- CaV6O16(H2O)3 (metahewettite, partially dehydrated material): density (experimental) 2.942 g/cm³
- S2NAsF6 (C2/m, monoclinic, X-ray density, 293 K): density (experimental) 2.66 g/cm³
- Re3B (orthorhombic, theoretical density from lattice): density (experimental) 19.36 g/cm³
- U (α, 366 K): density (experimental) 19.05 g/cm³